Reported measurements

formula	heat of fusion (measured) [kJ/mol]
H2O (ice, at the melting point)	6.012
Hg2I2	27.8
BeAl2O4 (chrysoberyl)	176
MgCl2 (trigonal)	43.1
Co	15.31
GaAs	87.86
V (Im-3m, bcc)	23
TeCl4	19
I2	15.52
Re	33.1
Na2SO4	24
BaF2	23.4